{"formula": "BN (amorphous)", "source": "experimental", "band gap [eV]": 5.05}
{"formula": "EuO (Fm-3m, NaCl type, 4f to 5d(t2g) conduction band)", "source": "experimental", "band gap [eV]": 1.12}
{"formula": "Nd9.5Sn1.8S16 (cubic)", "source": "experimental", "band gap [eV]": 2.0}
{"formula": "C (diamond, indirect)", "source": "experimental", "band gap [eV]": 5.48}